Q: What formation enthalpy has been measured for LaN (Fm-3m, rock salt)?
A: -302 kJ/mol.

Q: What formation enthalpy has been measured for SnBr4 (298 K)?
A: -377 kJ/mol.

Task: give the experimental result for MgS (cubic, 298 K).
Answer: formation enthalpy -346 kJ/mol

Task: give the experimental result for CdTe (298 K).
Answer: formation enthalpy -103 kJ/mol